PtAs2 (ceramic, thermal gap, approximate, resistivity vs temperature, 700 to 1000 K) | measured | band gap 0.8 eV
Si (indirect, low temperature) | measured | band gap 1.17 eV
CdS (film, n-type, polycrystalline) | measured | band gap 2.4 eV
Ag2CO3 | measured | band gap 2.75 eV
Ga2S3 | measured | band gap 3.2 eV
ZnSiP2 (chalcopyrite) | measured | band gap 2.1 eV
Na6Sn3P4S16 (trigonal) | measured | band gap 2.52 eV
PbAgSb3S6 (andorite) | measured | band gap 1.5 eV
B (R-3m, polycrystal, beta-rhombohedral, thermal gap from conductivity slope (Eg/2kT), extrapolated to 0 K, intrinsic electrical conductivity) | measured | band gap 1.39 eV
La2PbSe4 (p-type) | measured | band gap 1.26 eV
PbS (probably low temperature, magneto-optical) | measured | band gap 0.28 eV
Sm2Ti2S2O5 (layered perovskite) | measured | band gap 2.13 eV
ZnTe (F-43m, zincblende, direct, 4 K) | measured | band gap 2.39 eV
GaN (film, unstrained C-plane film, derived from reflectance spectra, reflectance, 10 K) | measured | band gap 3.5 eV
Ag2O | measured | band gap 1.5 eV
CdS (F-43m, zincblende, direct) | measured | band gap 2.31 eV